Laboratory data

- AlN (P63mc, wurtzite, bonds not along c, for Al-N): bond length (experimental) 1.9 Å
- (NbSe4)3I (P-421c, shortest Nb-Nb distance in chain, phase below 274 K, for Nb-Nb, along c): bond length (experimental) 3.1 Å
- VMoO5 (P4/n, for Mo-O): bond length (experimental) 1.8 Å
- NaCrSi2O6 (kosmochlor, mean over octahedral M1 site, for Cr-O): bond length (experimental) 2 Å
- ZrCl3 (for Zr-Cl): bond length (experimental) 2.5 Å
- MnF2 (P42/mnm, rutile, for Mn-F, 298 K): bond length (experimental) 2.1 Å
- ErBa2Cu3O7 (Pmmm, orthorhombic, Ba-O(1) bond, for Ba-O): bond length (experimental) 2.7 Å
- Na2Co(SO4)2(H2O)4 (P21/c, cobalt blödite, mean, for S-O): bond length (experimental) 1.5 Å
- V3O5 (P2/c, low-temperature monoclinic, V(21)-O(31), two bonds, for V-O, 298 K): bond length (experimental) 2 Å
- Cu3PS2.36Se1.64 (P to mixed chalcogen site 2, for P-(S,Se)): bond length (experimental) 2.1 Å
- Ge (Fd-3m, diamond, listed as at melting point, for Ge-Ge): bond length (experimental) 2.5 Å
- TlGaSe2 (C2/c, monoclinic, for Tl-Se): bond length (experimental) 3.5 Å